Cs2AgTlBr6
Band gap: 0.95 eV

Tl2Au4S3
Band gap: 1.63 eV